## YbNi3Al9 (ErNi3Al9 type)
Measured results
magnetic order: antiferromagnetic

## La0.67Ca0.33Mn0.8Co0.2O3
Measured results
magnetic order: ferromagnetic

## Na2RuO3
Measured results
magnetic order: antiferromagnetic

## Cu2MnSn (Fm-3m, Heusler)
Measured results
magnetic order: ferromagnetic

## TbPt2Si2 (P4/nmm, CaBe2Ge2 type)
Measured results
magnetic order: antiferromagnetic

## Ce3TiSb5 (P63/mcm)
Measured results
magnetic order: antiferromagnetic

## CoO (rock-salt)
Measured results
magnetic order: antiferromagnetic

## TlFe4Sb12 (Im-3, filled skutterudite, weak itinerant)
Measured results
magnetic order: ferromagnetic

## Yb2O3 (Ia-3)
Measured results
magnetic order: antiferromagnetic

## SrFe2As2 (spin-density wave)
Measured results
magnetic order: antiferromagnetic

## Fe7Se8 (NiAs-type)
Measured results
magnetic order: ferrimagnetic

## La1.2Sr1.8Mn2O7 (I4/mmm, ceramic, Sr3Ti2O7 type)
Measured results
magnetic order: ferromagnetic

## LiCrGe2O6 (monoclinic pyroxene)
Measured results
magnetic order: antiferromagnetic

## UNiGa (P-62m, ZrNiAl type)
Measured results
magnetic order: antiferromagnetic

## CeS
Measured results
magnetic order: antiferromagnetic

## CrCl3 (metamagnet, ferromagnetic in fields of a few kOe)
Measured results
magnetic order: antiferromagnetic

## Fe (bulk)
Measured results
magnetic order: ferromagnetic

## CePt2In7 (commensurate and incommensurate orders coexist, 1.6 K)
Measured results
magnetic order: antiferromagnetic

## TbFe2Ge2
Measured results
magnetic order: antiferromagnetic

## Fe2N (P-31m, ε)
Measured results
magnetic order: ferromagnetic

## Cs3C60 (Pm-3n, A15)
Measured results
magnetic order: antiferromagnetic

## Ce(Os0.98Re0.02)2Al10
Measured results
magnetic order: antiferromagnetic

## ZrZn2 (itinerant)
Measured results
magnetic order: ferromagnetic

## BiFeO3 (perovskite, spiral spin modulation)
Measured results
magnetic order: antiferromagnetic

## Fe2O3 (R-3c, hematite, below Morin transition at 263 K; weakly ferromagnetic (canted) above)
Measured results
magnetic order: antiferromagnetic

## FeO (wüstite, slightly iron-deficient, below Néel temperature, rhombohedrally distorted rock salt)
Measured results
magnetic order: antiferromagnetic

## TmNiC2 (Amm2, CeNiC2 type)
Measured results
magnetic order: antiferromagnetic

## CeP (Fm-3m, NaCl type, type I)
Measured results
magnetic order: antiferromagnetic

## CaFe2O4 (orthorhombic)
Measured results
magnetic order: antiferromagnetic

## CoF2 (4.2 K)
Measured results
magnetic order: antiferromagnetic

## TbPO4
Measured results
magnetic order: antiferromagnetic

## TbCo12B6
Measured results
magnetic order: ferrimagnetic